[experimental] Cu6Sn5 (296 K): Young's modulus = 118 GPa
[experimental] Nb2O5 (film, dual ion beam sputtered, after annealing): Young's modulus = 132 GPa
[experimental] ZnS (polycrystal, multispectral grade, 293 K): Young's modulus = 88 GPa
[experimental] Cu (phosphorus-deoxidised commercial copper, 298 K): Young's modulus = 117 GPa
[experimental] Ni (soft (annealed) state): Young's modulus = 200 GPa
[experimental] Al2O3 (ceramic, 99.9% pure): Young's modulus = 366 GPa
[experimental] Mo2C (P63/mmc, β, hexagonal L'3): Young's modulus = 533 GPa
[experimental] U (polycrystal, alpha, as cast, tension, depleted uranium): Young's modulus = 172 GPa